Experimental results

[measured] Rh (atomization enthalpy at 298 K, 298 K): cohesive energy = 557 kJ/mol
[measured] Ar (solid, sublimation enthalpy to atoms): cohesive energy = 7.7 kJ/mol
[measured] Cs (Im-3m, bcc, sublimation enthalpy): cohesive energy = 78 kJ/mol
[measured] Te (enthalpy of atomisation at 298 K, 298 K): cohesive energy = 196.6 kJ/mol
[measured] Si (standard enthalpy of atomisation from standard state, not 0 K): cohesive energy = 450 kJ/mol
[measured] Ba (standard enthalpy of sublimation): cohesive energy = 176 kJ/mol
[measured] Cu (sublimation enthalpy to monatomic gas at 298 K, 298 K): cohesive energy = 338.3 kJ/mol
[measured] In (sublimation enthalpy at 298 K, 298 K): cohesive energy = 242.8 kJ/mol
[measured] In (atomisation enthalpy at 298 K, from standard state, 298 K): cohesive energy = 243 kJ/mol
[measured] Sb (enthalpy of atomization at 298 K, 298 K): cohesive energy = 254 kJ/mol
[measured] Au (enthalpy of atomization at 25 C, 298 K): cohesive energy = 368 kJ/mol
[measured] C (atomization enthalpy at 298 K, 298 K): cohesive energy = 717 kJ/mol
[measured] Al (atomization enthalpy at 298 K, not 0 K, 298 K): cohesive energy = 330.9 kJ/mol
[measured] Rb (atomisation enthalpy at 298.15 K, 298.15 K): cohesive energy = 80.88 kJ/mol
[measured] NaF (atomization energy of the solid, per formula unit): cohesive energy = 760 kJ/mol
[measured] Eu (enthalpy of atomization at room temperature, 298 K): cohesive energy = 178 kJ/mol